Laboratory data

Measurements on BiRh (P63/mmc, B8_1) yield a superconducting temperature of 2.06 K. By experiment, one obtains for Mo3Si a superconducting temperature of 1.7 K. By experiment, one obtains for Ga5V2 (tetragonal Mn2Hg5 type) a superconducting temperature of 3.55 K. By experiment, one obtains for Zr0.5Nb0.5 (bcc) a superconducting temperature of 9.3 K. Measurements on Ag2F (hexagonal) yield a superconducting temperature of 0.066 K. By experiment, one obtains for YBa1.5Sr0.5Cu3O7 (zero resistance, nominal composition) a superconducting temperature of 85 K. By experiment, one obtains for NbNi2Sn (Fm-3m, Heusler) a superconducting temperature of 3.4 K. By experiment, one obtains for OsW3 (approximate value) a superconducting temperature of 3 K. By experiment, one obtains for LiFeP (111 type, approximate) a superconducting temperature of 6 K. By experiment, one obtains for SrPt2Bi2 (P4/nmm, CaBe2Ge2 type) a superconducting temperature of 2.6 K. By experiment, one obtains for UBe13 (Fm-3c, NaZn13 type, early 1975 measurement) a superconducting temperature of 0.97 K. Measurements on YBa2Cu4O8 (Cmmm, 124, highest reported) yield a superconducting temperature of 80 K. By experiment, one obtains for La1.7Pr0.1Sr0.2CuO4 (onset, nominal oxygen content) a superconducting temperature of 36 K. By experiment, one obtains for K3C60 (Fm-3m, fcc) a superconducting temperature of 19.5 K. By experiment, one obtains for UBe13 (polycrystal, onset) a superconducting temperature of 0.92 K. Measurements on La1.85Sr0.15CuO4 (ceramic, transition midpoint, incomplete Meissner effect) yield a superconducting temperature of 40.3 K. By experiment, one obtains for YBa2Cu3O7 (powder, nominal O7-x, x not stated; minor Cu2+ impurity phase) a superconducting temperature of 92 K. Measurements on Y2C2Cl2 yield a superconducting temperature of 2.3 K. By experiment, one obtains for Sr(Pd0.97Co0.03)2Ge2 (I4/mmm, ThCr2Si2 type) a superconducting temperature of 2.58 K. By experiment, one obtains for YBa2Cu3O7 a superconducting temperature of 91.6 K. By experiment, one obtains for RbHo2Fe4As4O2 (I4/mmm, 12442) a superconducting temperature of 34 K. By experiment, one obtains for Ag0.20Cd0.20Sn0.20Sb0.15Pb0.20Te1.05 (Fm-3m, NaCl-type) a superconducting temperature of 1.2 K. Measurements on Rb3C60 (Fm-3m, fcc, cryolite structure) yield a superconducting temperature of 30 K. By experiment, one obtains for BiNb3 a superconducting temperature of 4.5 K.